Reported measurements

Task: give the experimental result for Ca3Al2(SiO4)3 (Ia-3d, at 589 nm, garnet, synthetic, anhydrous).
Answer: refractive index 1.7